Reported measurements

Measurements on Rh (film, at 7000 nm, evaporated film, 7 deg incidence, hemispherical collection, 298 K) yield a reflectance of 95.1 %.